Measured properties

Researchers measured K2PtCl4 (relative to platinum metal, for Pt, 4.2 K) and found that its isomer shift is 0.85 mm/s.